Measured properties

composition & method & bond length [Å] \\
\hline
In (tetragonal, four closest neighbours, for In-In) & experiment & 3.252 \\
Ag2F (shorter of two Ag-Ag distances, for Ag-Ag) & experiment & 2.814 \\